Values from experiment

Q: What unit cell has been measured for MoSi2 (C11, tetragonal)?
A: a = 3.2 Å, c = 7.861 Å.

Task: give the experimental result for ZrC.
Answer: unit cell a = 4.688 Å

Task: give the experimental result for SmBa2Cu3O7 (nominal O7).
Answer: unit cell a = 3.855 Å

Q: What unit cell has been measured for Er2Co13Mn4?
A: a = 8.365 Å, c = 8.235 Å.

Q: What unit cell has been measured for CuFe2O4 (Fd-3m, cubic spinel, quenched)?
A: a = 8.37 Å.

Q: What unit cell has been measured for Ba0.5Zr2(PO4)3 (NASICON)?
A: a = 8.642 Å, c = 23.98 Å.

Q: What unit cell has been measured for La1.9Sr1.1Cu2O5F2 (powder, orthorhombic cell; approximate composition, fluorinated with NH4F)?
A: a = 3.854 Å, b = 3.92 Å, c = 21.425 Å.

Task: give the experimental result for ZnSb2O6 (P42/mnm, tetragonal).
Answer: unit cell a = 4.66 Å, c = 9.24 Å